Reported measurements

compound	density (lab-measured) [g/cm³]
K2SO4 (c,II, 298 K)	2.7